[experimental] GaAs (from fit to tunneling oscillation positions, with Al0.4Ga0.6As, Al0.4Ga0.6As's edge is higher, 4.2 K): size of the conduction band offset = 304 meV